Reported measurements

Pt (film, at 650 nm, freshly evaporated mirror coating, 293 K) by measurement -> reflectance 71.5 %
AuSb2 (aurostibite, in air, visible light, rounded) by measurement -> reflectance 61 %
SiC ((0001) face, at 640 nm, 298 K) by measurement -> reflectance 20 %
CuFe2S3 (cubanite, orthorhombic, approximate, visible light) by measurement -> reflectance 40 %
Cu9S5 (at 589 nm, digenite) by measurement -> reflectance 21 %
CoAsS (cobaltite) by measurement -> reflectance 52.7 %
Ag3AuSe2 (at 460 nm, fischesserite, Rmax, average of two) by measurement -> reflectance 31.5 %
Cu0.735Ni0.265 (at 589.3 nm, composition converted from 25 vol% Ni) by measurement -> reflectance 66.6 %
GaAs (at 826.6 nm, derived from measured pseudo-optical function) by measurement -> reflectance 32.7 %
Cu6TlSe4 (at 580 nm, sabatierite, R1 of anisotropic section) by measurement -> reflectance 26.1 %
SbAs (at 546 nm, stibarsen, R2, higher of two principal reflectances, in air) by measurement -> reflectance 66.3 %
Pt (at 576 nm, specular) by measurement -> reflectance 65 %
Pb14As6S23 (at 584 nm, jordanite, natural mineral, greatest principal value) by measurement -> reflectance 39.1 %
Co0.54Al0.46 (Pm-3m, at 720 nm, CsCl structure, polished and annealed, hemispherical collection, 298 K) by measurement -> reflectance 55.9 %
Cu (at 1240 nm, 298 K) by measurement -> reflectance 97.6 %
Si (at 80000 nm, polished surface, 298 K) by measurement -> reflectance 29 %
Al (at 500 nm, mainly polished surfaces, 298 K) by measurement -> reflectance 92 %
NiAs2 (Pnnm, at 580 nm, rammelsbergite, R1, polished section) by measurement -> reflectance 55.8 %
FeO (at 589.3 nm) by measurement -> reflectance 19 %
CaWO4 (I41/a, at 700 nm, scheelite) by measurement -> reflectance 12 %
CuS (P63/mmc, at 700 nm, covellite, minimum) by measurement -> reflectance 22 %
Ni3S2 (at 546 nm, heazlewoodite) by measurement -> reflectance 52.5 %
KLiSO4 (at 22000 nm, along c) by measurement -> reflectance 15 %
Fe2O3 (R-3c, at 546 nm, hematite, in the basal plane) by measurement -> reflectance 30 %
Rh (film, at 400 nm, evaporated on glass, 293 K) by measurement -> reflectance 75 %
Ag2Hg3 (Im-3m, at 700 nm, moschellandsbergite (γ-phase silver amalgam), cubic) by measurement -> reflectance 86.1 %
Rh (film, at 300 nm, evaporated on glass, 293 K) by measurement -> reflectance 67 %
CuPb13Sb7S24 (meneghinite, in air, lower value of bireflectance) by measurement -> reflectance 40 %
SiO2 (amorphous, at 1e+06 nm, at 300 GHz, partly sample-dependent) by measurement -> reflectance 10 %
Ni3S2 (R32, at 540 nm, heazlewoodite) by measurement -> reflectance 57 %
Cr (at 1240 nm) by measurement -> reflectance 63.9 %
Fe2O3 (R-3c, at 589 nm, hematite, in the basal plane) by measurement -> reflectance 27.8 %